Measured properties

Measurements on Ca2SiO4 (at 589 nm, β, middle principal value) yield a refractive index of 1.715.

Measurements on Zn3(AsO4)2(H2O)8 (C2/m, at 589 nm, koettigite, middle principal value) yield a refractive index of 1.638.

Measurements on K2C2O6 (greatest principal value) yield a refractive index of 1.506.

By experiment, one obtains for CuSeO3(H2O)2 (at 589 nm, chalcomenite, greatest principal value) a refractive index of 1.732.